Measured properties

According to lab measurements, ErOBr (P4/nmm, PbFCl type, for Er-O) has a bond length of 2.323 Å.